Experimental results

composition	longitudinal speed of sound (experimental) [m/s]
LiNbO3 (quasi-longitudinal, along Cartesian y axis, 298 K)	6770
W	5400